Values from experiment

## Ga2Se3
Lab-measured results
microindentation hardness: 316 kgf/mm²

## MoC (load 100 g)
Lab-measured results
microindentation hardness: 1500 kgf/mm²

## ZrC (50 g load, 293 K)
Lab-measured results
microindentation hardness: 2560 kgf/mm²

## As2Se3 (amorphous)
Lab-measured results
microindentation hardness: 128 kgf/mm²

## ZrN
Lab-measured results
microindentation hardness: 1480 kgf/mm²

## VGe2
Lab-measured results
microindentation hardness: 1140 kgf/mm²

## Si3N4 (50 g load)
Lab-measured results
microindentation hardness: 3340 kgf/mm²

## InSb ((110) face, 3e+16 carriers per cm³, n-type, 50 g load, mechanically polished)
Lab-measured results
microindentation hardness: 222 kgf/mm²